Values from experiment

According to lab measurements, Gd10I16C4 (within C2 unit, for C-C) has a bond length of 1.4 Å.

According to lab measurements, CrSe (P63/mmc, NiAs type, for Cr-Se) has a bond length of 2.6 Å.